Values from experiment

- Cs2CdBr4: melting point (measured) 457 °C
- CoGa2O4 (Fd-3m, spinel): melting point (measured) 1810 °C
- Au0.451Ag0.549: melting point (measured) 1000 °C
- FeAs2 (loellingite): melting point (measured) 1020 °C
- PtSn: melting point (measured) 1320 °C
- ZrC (Fm-3m, B1): melting point (measured) 3420 °C
- PbSe: melting point (measured) 1080 °C
- Nd2O3: melting point (measured) 2210 °C
- Ca2Fe2O5: melting point (measured) 1450 °C
- Gd2Te3: melting point (measured) 1420 °C
- Cd3Sb2 (metastable phase): melting point (measured) 423 °C
- Na2V4O11: melting point (measured) 614 °C
- Sn (approximate value): melting point (measured) 232 °C
- PCl2(NCO): melting point (measured) -99 °C
- K2(NO3)(OH): melting point (measured) 235 °C
- Mn2Sb (P4/nmm, tetragonal): melting point (measured) 948 °C
- NaBF4: melting point (measured) 406 °C
- AgLa: melting point (measured) 886 °C
- Lu2O3 (cubic, approximate): melting point (measured) 2450 °C
- SiC (incongruent (peritectic)): melting point (measured) 2830 °C
- AgCd2GaS4 (incongruent): melting point (measured) 1010 °C
- Tl2S3: melting point (measured) 260 °C
- Pb3Sb4S9 (incongruent): melting point (measured) 600 °C
- BaGa2GeSe6 (trigonal): melting point (measured) 880 °C